## BP (100 g load, orientation-dependent)
Measured results
Knoop hardness: 3200 kgf/mm²

## Be (film, deposited at 760-790 C, 298 K)
Measured results
Knoop hardness: 170 kgf/mm²

## ZrB2 (160 g load)
Measured results
Knoop hardness: 2100 kgf/mm²

## B4C (HK 50)
Measured results
Knoop hardness: 2940 kgf/mm²

## KBr
Measured results
Knoop hardness: 7 kgf/mm²

## Fe2O3 (R-3c, hematite, 100 g load)
Measured results
Knoop hardness: 750 kgf/mm²

## NiAl ((001) face, load-independent value extrapolated from load dependence, along [210])
Measured results
Knoop hardness: 218.6 kgf/mm²

## Be2C (ceramic, hot pressed, 92% dense, 90-96% pure, 298 K)
Measured results
Knoop hardness: 2700 kgf/mm²

## MnS ((100) face, α, along = long axis of indent, along [010], 293 K)
Measured results
Knoop hardness: 122 kgf/mm²

## SiO2 (α-quartz)
Measured results
Knoop hardness: 741 kgf/mm²

## Cr7C3 (trigonal)
Measured results
Knoop hardness: 2100 kgf/mm²

## Ag
Measured results
Knoop hardness: 47 kgf/mm²

## USi2
Measured results
Knoop hardness: 700 kgf/mm²

## NaCl (Fm-3m, (100) face, NaCl type, along [100])
Measured results
Knoop hardness: 17 kgf/mm²

## CaF2
Measured results
Knoop hardness: 120 kgf/mm²

## Si3N4 (ceramic, sintered)
Measured results
Knoop hardness: 2200 kgf/mm²

## Si (amorphous)
Measured results
Knoop hardness: 1183 kgf/mm²

## NaCl (along <110>)
Measured results
Knoop hardness: 15.2 kgf/mm²

## BaF2 (along [100])
Measured results
Knoop hardness: 87 kgf/mm²

## MgAl2O4 (cubic)
Measured results
Knoop hardness: 1140 kgf/mm²

## NH4Cl ((100) face, CsCl type, along [100])
Measured results
Knoop hardness: 9.2 kgf/mm²

## SiO2 (amorphous, fused silica)
Measured results
Knoop hardness: 500 kgf/mm²

## TiB2 (P6/mmm, AlB2 type, 100 g load, mean of 2275-3025)
Measured results
Knoop hardness: 2575 kgf/mm²

## LaF3
Measured results
Knoop hardness: 450 kgf/mm²